When CoO (Fm-3m, rock-salt (B1), 298 K) is measured, the formation enthalpy is -238.9 kJ/mol.
When PuOBr (derived from reaction data, 298 K) is measured, the formation enthalpy is -870 kJ/mol.
When K2S(H2O)5 (298 K) is measured, the formation enthalpy is -1872 kJ/mol.
When Na2SO3(H2O)7 (monoclinic, 298 K) is measured, the formation enthalpy is -3153 kJ/mol.
When Se (amorphous, glassy) is measured, the formation enthalpy is 5.4 kJ/mol.
Researchers measured Ti3Al (300 K) and found that its formation enthalpy is -100.4 kJ/mol.
When K4P2O7 is measured, the formation enthalpy is -3202 kJ/mol.
When Ag0.84Sn1.16Se2 (298 K) is measured, the formation enthalpy is -152 kJ/mol.
Researchers measured Mg2SiO4 (Pnma, forsterite, 298 K) and found that its formation enthalpy is -2178 kJ/mol.
When CaO2 (298 K) is measured, the formation enthalpy is -652.7 kJ/mol.
When Al2O3(H2O) (Cmcm, boehmite, 298 K) is measured, the formation enthalpy is -1980.7 kJ/mol.
Researchers measured MoO2F2 (298 K) and found that its formation enthalpy is -1200 kJ/mol.
When BaCO3 (Pnma, witherite, 298 K) is measured, the formation enthalpy is -1219 kJ/mol.
When ZnCl2 (298 K) is measured, the formation enthalpy is -416.6 kJ/mol.
Researchers measured Ca3Si2O7 (rankinite, 298 K) and found that its formation enthalpy is -3943 kJ/mol.
When La4Pb3 is measured, the formation enthalpy is -489.1 kJ/mol.
When HgF (tetragonal, 298 K) is measured, the formation enthalpy is -242.7 kJ/mol.
Researchers measured AlN (hexagonal, 298.15 K) and found that its formation enthalpy is -318 kJ/mol.
When CrO3 (298 K) is measured, the formation enthalpy is -579.9 kJ/mol.
When Ta2O5 (298 K) is measured, the formation enthalpy is -2048.6 kJ/mol.
When Ta2N (298 K) is measured, the formation enthalpy is -270.9 kJ/mol.
When Co(NH3)6(NO3)3 (tetragonal) is measured, the formation enthalpy is -1291 kJ/mol.
Researchers measured NaHSO4 (298 K) and found that its formation enthalpy is -1126.3 kJ/mol.
Researchers measured ZnCl2 (298 K) and found that its formation enthalpy is -415.89 kJ/mol.
When NbC (cubic, 298 K) is measured, the formation enthalpy is -141.4 kJ/mol.
Researchers measured Mg(OH)2 (298 K) and found that its formation enthalpy is -923.8 kJ/mol.
When Eu3O4 (298 K) is measured, the formation enthalpy is -2272 kJ/mol.
Researchers measured MgO (periclase, coarse-crystalline, 298 K) and found that its formation enthalpy is -601.7 kJ/mol.
When LiH (cubic) is measured, the formation enthalpy is -90 kJ/mol.
Researchers measured AlCl3 (298 K) and found that its formation enthalpy is -697 kJ/mol.
Researchers measured CoF2 (tetragonal) and found that its formation enthalpy is -666 kJ/mol.
When FeF3 (trigonal) is measured, the formation enthalpy is -1042 kJ/mol.